Reported measurements

composition, source, bond length [Å]
"Ca2P2O7 (β, average, bridging O, anion with 131° P-O-P angle, for P-O)", lab-measured, 1.63
"Mn5(OH)2(SiO4)2 (mean Si-O distance in the silicate tetrahedra, for Si-O)", lab-measured, 1.627
"Na3Li5Mn5O9 (R-3m, for Na-O)", lab-measured, 2.53
"Co (hcp, for Co-Co, 293 K)", lab-measured, 2.506